KCaF3 by measurement -> melting point 1068 °C
Cu(NO3)2(H2O)6 (incongruent, melts in own crystal water forming trihydrate) by measurement -> melting point 24.4 °C
As4S4 by measurement -> melting point 321 °C
K2UCl5 by measurement -> melting point 660 °C
PbS by measurement -> melting point 1111 °C
Ti (approximate) by measurement -> melting point 1660 °C
Na3PO4(H2O)12 by measurement -> melting point 65 °C
Tm2O3 by measurement -> melting point 2425 °C
KPO3 by measurement -> melting point 804 °C
B5H9 by measurement -> melting point -46.9 °C
ZrPd2 by measurement -> melting point 1600 °C
BrF5 (solid) by measurement -> melting point -61.3 °C
SmBr3 by measurement -> melting point 664 °C
P4S10 (triclinic) by measurement -> melting point 288 °C
IrNb (P4/mmm, L1_0) by measurement -> melting point 1900 °C
PbF2 by measurement -> melting point 835 °C